Experimental results

Q: What core-level binding energy has been measured for Ti (3p, for Ti)?
A: 32.6 eV.

Task: give the experimental result for Cu2O (film, 2p3/2, 0.5 nm layer buried under NiO on Si, for Cu).
Answer: core-level binding energy 932.4 eV

Task: give the experimental result for CaWO4 (I41/a, scheelite, O 1s, fitted component assigned to W-O, for O).
Answer: core-level binding energy 530.29 eV

Task: give the experimental result for Mo2O5 (3d5/2, for Mo).
Answer: core-level binding energy 231.6 eV

Task: give the experimental result for Li2Mo0.90Co0.10O3 (R-3m, powder, α-NaFeO2 type, 3d5/2, Mo4+ component, for Mo).
Answer: core-level binding energy 230.1 eV

Task: give the experimental result for WC (4f7/2, for W).
Answer: core-level binding energy 31.5 eV

Task: give the experimental result for Sc2O3 (film, 2p3/2, for Sc).
Answer: core-level binding energy 401.6 eV

Q: What core-level binding energy has been measured for PdO (3d5/2, for Pd)?
A: 336.9 eV.

Q: What core-level binding energy has been measured for Ni (L1 (2s), relative to Fermi level, for Ni)?
A: 1007.4 eV.

Q: What core-level binding energy has been measured for NaBaBi2(PO4)3 (I-43d, powder, eulytite, 3d, 0.05 Sm3+ dopant, C 1s reference, for Sm)?
A: 1083.8 eV.

Task: give the experimental result for Ga (3d5/2, for Ga).
Answer: core-level binding energy 18.3 eV

Q: What core-level binding energy has been measured for ZnO (2p3/2, C 1s reference 285.0 eV, for Zn)?
A: 1021.9 eV.

Q: What core-level binding energy has been measured for Pb (5p3/2, for Pb)?
A: 82 eV.

Q: What core-level binding energy has been measured for In2O3 (O 1s, referenced to adventitious C 1s at 284.6 eV, for O)?
A: 530.1 eV.

Q: What core-level binding energy has been measured for Mn4B (powder, 3p, C 1s at 284 eV, for Mn)?
A: 49.7 eV.

Task: give the experimental result for Nd (3s, for Nd).
Answer: core-level binding energy 1575 eV